Values from experiment

SiP2O7 | experimental | unit cell a = 7.475 Å
VSi2 (P6422, C40) | experimental | unit cell a = 4.573 Å, c = 6.374 Å